Experimental results

Task: give the experimental result for CdTe (direct, 300 K).
Answer: band gap 1.5 eV

Q: What band gap has been measured for AlN?
A: 6.12 eV.

Task: give the experimental result for Cd4SiS6 (monoclinic).
Answer: band gap 2.75 eV

Q: What band gap has been measured for CdTe (F-43m, zincblende)?
A: 1.4 eV.

Q: What band gap has been measured for SiO2?
A: 9.2 eV.

Q: What band gap has been measured for P (Cmce, black phosphorus, direct, bulk)?
A: 0.35 eV.

Task: give the experimental result for ZrO2 (film, as-deposited ALD film on (100) Si, photoconductivity threshold, 298 K).
Answer: band gap 5.5 eV

Q: What band gap has been measured for BaSe (cubic, direct, 70 K)?
A: 3.6 eV.

Task: give the experimental result for CdS (hexagonal, direct).
Answer: band gap 2.53 eV

Q: What band gap has been measured for CuInS2 (bulk)?
A: 1.53 eV.

Q: What band gap has been measured for Si (Fd-3m, diamond, rounded value)?
A: 1.0 eV.

Q: What band gap has been measured for AlSb (indirect, 0 K)?
A: 1.69 eV.

Q: What band gap has been measured for PtSb2 (thermal gap, intrinsic region, resistivity vs temperature, 120 to 300 K)?
A: 0.11 eV.

Q: What band gap has been measured for InSb (cubic, direct, 4.2 K)?
A: 0.23 eV.

Q: What band gap has been measured for Bi2O3 (film, anodic passive film on the metal)?
A: 2.7 eV.

Task: give the experimental result for Si3N4 (amorphous, film, 300 K).
Answer: band gap 5.4 eV